{"formula": "Mn4N (ε, nearly stoichiometric sample, exact N content uncertain)", "source": "experimental", "Curie temperature [K]": 748}
{"formula": "La0.5Bi0.5Mn0.67Co0.33O3 (Pnma, orthorhombic perovskite, approximate)", "source": "experimental", "Curie temperature [K]": 130}
{"formula": "Gd3Fe2.5Al2.5O12", "source": "experimental", "Curie temperature [K]": 175}
{"formula": "GdCoAl (P63/mmc, C14)", "source": "experimental", "Curie temperature [K]": 116}
{"formula": "YPrFe17 (R-3m, rhombohedral Th2Zn17 type)", "source": "experimental", "Curie temperature [K]": 290}
{"formula": "CrI3 (bulk, approximate)", "source": "experimental", "Curie temperature [K]": 61}
{"formula": "Ni0.78Zn0.22Fe2O4", "source": "experimental", "Curie temperature [K]": 750}
{"formula": "Cd0.96Cu0.04Cr2Se4 (in 0.9 kOe field, extrapolated from steepest part of magnetization curve)", "source": "experimental", "Curie temperature [K]": 136.6}
{"formula": "Ni", "source": "experimental", "Curie temperature [K]": 629}
{"formula": "Dy (hexagonal, transition from antiferromagnetic phase on cooling)", "source": "experimental", "Curie temperature [K]": 87}
{"formula": "ErFe1.6Mn0.4H4.10", "source": "experimental", "Curie temperature [K]": 180}
{"formula": "La0.7Ca0.15Sr0.15MnO3 (R-3c, ceramic, at 0.05 T)", "source": "experimental", "Curie temperature [K]": 336.5}
{"formula": "Nd0.5Sr0.5MnO3 (ferromagnetic onset; charge-ordered below 158 K)", "source": "experimental", "Curie temperature [K]": 255}
{"formula": "Ni2MnGa", "source": "experimental", "Curie temperature [K]": 380}
{"formula": "Nd0.5Sr0.5MnO3 (ferromagnetic metallic phase, antiferromagnetic at lower temperature)", "source": "experimental", "Curie temperature [K]": 250}
{"formula": "Co2TaAl", "source": "experimental", "Curie temperature [K]": 260}